When GaAs ((110) face, n-type, air-exposed cleaved surface, unannealed, with Al, I-V) is measured, the Schottky barrier for electrons is 0.76 eV.
When SiC (P63mc, (000-1) face, 6H, n-type, C-face, as-deposited sputtered contact, with MoSi2) is measured, the Schottky barrier for electrons is 1 eV.